Laboratory data

Task: give the experimental result for Sb2O3 (298 K).
Answer: heat capacity 24.2 cal/(mol K)

Task: give the experimental result for AlCl3(H2O)6 (constant value given for the range, 288 to 327 K).
Answer: heat capacity 76 cal/(mol K)

Task: give the experimental result for AgF(H2O)4 (285 K).
Answer: heat capacity 50 cal/(mol K)

Q: What heat capacity has been measured for GdS (293 K)?
A: 11.547 cal/(mol K).

Q: What heat capacity has been measured for LiAlSi2O6 (β spodumene, 298 K)?
A: 38.9 cal/(mol K).

Q: What heat capacity has been measured for NH4Cl (II, 298 K)?
A: 20.1 cal/(mol K).

Task: give the experimental result for Ta (298 K).
Answer: heat capacity 6 cal/(mol K)

Q: What heat capacity has been measured for Li3N (298 K)?
A: 18.48 cal/(mol K).